In the laboratory, Fe80.5B12Si7C0.5 (amorphous) shows a resistivity of 128 μΩ cm.
According to lab measurements, Ag (Fm-3m, fcc) has a resistivity of 1.55 μΩ cm.
In the laboratory, Pt0.908Ru0.092 shows a resistivity of 31.5 μΩ cm.
In the laboratory, Fe0.512Ni0.488 (293 K) shows a resistivity of 30.6 μΩ cm.
In the laboratory, U (α, along [001], 298 K) shows a resistivity of 32.1 μΩ cm.
In the laboratory, Pb0.84Bi0.16 (annealed, 16 wt% Bi, 273 K) shows a resistivity of 34.17 μΩ cm.
According to lab measurements, Cd0.978Li0.022 (printed value is electrical conductivity, 573 K) has a resistivity of 17.4 μΩ cm.
In the laboratory, Pb shows a resistivity of 23 μΩ cm.